Values from experiment

Task: give the experimental result for C (diamond, average index).
Answer: refractive index 2.41

Q: What refractive index has been measured for Na0.5Ca0.5Al1.5Si2.5O8 (P-1, at 589 nm, labradorite, least principal value)?
A: 1.555.

Q: What refractive index has been measured for Al2O3 (R-3c, at 589 nm, α (corundum), along c)?
A: 1.761.

Q: What refractive index has been measured for Pb(UO2)4(PO4)2(OH)4(H2O)7 (at 589 nm, renardite, middle principal value)?
A: 1.736.

Q: What refractive index has been measured for GaAs (long-wavelength electronic limit)?
A: 3.3.

Task: give the experimental result for InSb (at 10000 nm).
Answer: refractive index 3.96

Q: What refractive index has been measured for CaAl2Si2O8 (at 589 nm, biaxial negative form, least principal value)?
A: 1.5755.

Task: give the experimental result for HgS (at 589 nm, cinnabar, along c).
Answer: refractive index 3.27